| compound | unit cell, experimental |
|---|---|
| MoS2 (in-plane surface lattice) | a = 3.2 Å |
| Ba3Te2O9 (P63/mmc, powder) | a = 5.86 Å, c = 14.3 Å |